Experimental results

Measurements on Ni(OH)2 (powder, β, battery-grade sample 2) yield a unit cell of c = 4.602 Å.
By experiment, one obtains for NaH3(SeO3)2 (I, alternative axes a'=a+c, b'=-b, c'=-c, 298 K) a unit cell of a = 10.345 Å, b = 4.844 Å, c = 5.787 Å.
By experiment, one obtains for IrGe4 (hexagonal) a unit cell of a = 6.211 Å, c = 7.772 Å.
Measurements on KAlSi3O8 (powder, adularia, potassium-exchanged, after hydrothermal oxygen exchange) yield a unit cell of a = 8.604 Å, b = 13.002 Å, c = 7.193 Å.
By experiment, one obtains for La7O6(BO3)(PO4)2 (monoclinic) a unit cell of a = 7.017 Å.
Measurements on Pd2Zn (C23) yield a unit cell of a = 5.35 Å, b = 7.65 Å, c = 4.14 Å.
By experiment, one obtains for Pb2In6Se11 (monoclinic) a unit cell of a = 13.68 Å, b = 4.06 Å, c = 29.08 Å.
By experiment, one obtains for CuO (powder, monoclinic, crystallites about 26-51 nm) a unit cell of a = 4.68 Å, b = 3.42 Å, c = 5.13 Å.
By experiment, one obtains for K2CaFe(NO2)6 (J2_1 or related type) a unit cell of a = 10.21 Å.
By experiment, one obtains for Al0.3CoCrFeNiMn0.3 (polycrystal, induction-melted) a unit cell of a = 3.611 Å.
By experiment, one obtains for Nd2Si2O7 (type A (tetragonal)) a unit cell of a = 6.74 Å, c = 24.524 Å.
By experiment, one obtains for CuS2 (Pa-3, pyrite) a unit cell of a = 5.79 Å.
Measurements on PrCo2Ge2 (I4/mmm, CeAl2Ga2 type) yield a unit cell of a = 4.048 Å, c = 10.178 Å.
By experiment, one obtains for Ce1.5Pr0.5PbSi2S8 (trigonal) a unit cell of a = 8.992 Å, c = 26.725 Å.
By experiment, one obtains for MgAl2(PO4)2(OH)2 (lazulite) a unit cell of c = 7.24 Å.
By experiment, one obtains for PbBi4S7 (orthorhombic, b = 6002.2 pm type) a unit cell of a = 13.343 Å, b = 60.022 Å, c = 4.033 Å.
By experiment, one obtains for XeF3(SbF6) (monoclinic) a unit cell of a = 5.394 Å, b = 15.559 Å, c = 8.782 Å.
Measurements on SrCO3 (strontianite, Pmcn setting) yield a unit cell of a = 5.12 Å, b = 8.4 Å.
Measurements on KTaO3 (perovskite, cubic perovskite cell) yield a unit cell of a = 3.99 Å.
By experiment, one obtains for Ba6Hf5S16 (orthorhombic) a unit cell of a = 7.002 Å.
Measurements on Ta2O5 (β, orthorhombic, small subcell) yield a unit cell of c = 3.88 Å.
By experiment, one obtains for LiUF5 (I41/a, tetragonal) a unit cell of a = 14.859 Å, c = 6.543 Å.
By experiment, one obtains for Zr5Si3 (hexagonal) a unit cell of a = 7.886 Å.
Measurements on PbCuTe2O7 yield a unit cell of a = 7.203 Å, b = 15.047 Å, c = 5.469 Å.
By experiment, one obtains for EuMo6Se8 (R-3, rhombohedral, hexagonal axes) a unit cell of a = 9.51 Å, c = 12 Å.
Measurements on Re2P (powder, C23 type) yield a unit cell of a = 5.54 Å, b = 2.939 Å, c = 10.04 Å.
Measurements on FeO (Fm-3m, rock-salt (B1)) yield a unit cell of a = 4.341 Å.
By experiment, one obtains for FeTe (tetragonal) a unit cell of a = 3.821 Å, c = 6.269 Å.
By experiment, one obtains for NH4Cl (cP2) a unit cell of a = 3.87 Å.
Measurements on Zr0.91Ce0.09O2 (polycrystal, monoclinic, nominal composition, coexisting with tetragonal phase, 298 K) yield a unit cell of a = 5.196 Å, b = 5.216 Å, c = 5.37 Å.
By experiment, one obtains for NdPdSn (TiNiSi type) a unit cell of a = 7.424 Å, b = 4.665 Å, c = 7.951 Å.
Measurements on MgZn (β, monoclinic) yield a unit cell of a = 16.1 Å, b = 25.8 Å, c = 8.8 Å.